Values from experiment

formula & method & unit cell \\
\hline
TbFe6Ge6 (P6/mmm, YCo6Ge6 type) & experiment & a = 5.106 Å, c = 4.055 Å \\
Li0.50SnNbS3 (orthorhombic) & experiment & c = 12.08 Å \\